Laboratory data

Experiments find that Gd (α, 298 K) has a standard entropy of 16 cal/(mol K).
Experiments find that FeO (wüstite, 298 K) has a standard entropy of 13 cal/(mol K).
Experiment gives PuF6 (298 K) a standard entropy of 53 cal/(mol K).
Experiments find that B2O3 (amorphous, 298.15 K) has a standard entropy of 19 cal/(mol K).